PbO2 (P42/mnm, rutile type) was studied experimentally, and its unit cell equals a = 4.98 Å, c = 3.4 Å.
As measured, Al8FeMg3Si6 (hP18) is found to have a unit cell of a = 6.63 Å, c = 7.94 Å.
As measured, Cs2Pt4S6 (powder, K2Pt4S6 type) is found to have a unit cell of a = 7.03 Å, c = 21.13 Å.
As measured, (SnSe)1.16(NbSe2)1 (orthorhombic misfit layer compound, SnSe sublattice) is found to have a unit cell of b = 5.97 Å, c = 12.282 Å.
As measured, YB12 (cubic dodecaboride) is found to have a unit cell of a = 7.5 Å.
TlBiS2 (R-3m, rhombohedral, hexagonal axes) was studied experimentally, and its unit cell equals a = 4.15 Å.
As measured, Nb2N (L'3, approximate composition) is found to have a unit cell of a = 3.05 Å, c = 4.96 Å.
As measured, N3P3Cl4Br2 is found to have a unit cell of a = 14.27 Å, b = 13.02 Å, c = 6.34 Å.
As measured, Nd2O3 (hexagonal A-type) is found to have a unit cell of a = 3.829 Å, c = 6.002 Å.
Rb2Mo6Te6 (P63/m) was studied experimentally, and its unit cell equals a = 9.76 Å, c = 4.6 Å.
ZrPt3 (P63/mmc, TiNi3 type (D0_24)) was studied experimentally, and its unit cell equals a = 5.644 Å, c = 9.225 Å.
As measured, NaBH4 (cubic) is found to have a unit cell of a = 6.157 Å.
As measured, K2MnO4 is found to have a unit cell of a = 7.667 Å, b = 5.895 Å, c = 10.359 Å.
As measured, KGe (P-43n) is found to have a unit cell of a = 12.8 Å.
Nb3Sn (Pm-3n, Cr3Si type, 75.1 at.% Nb) was studied experimentally, and its unit cell equals a = 5.289 Å.
Ho5Co6Sn18 (I41/acd, polycrystal, Tb5Rh6Sn18 type, 443 K) was studied experimentally, and its unit cell equals a = 13.6 Å, c = 27.158 Å.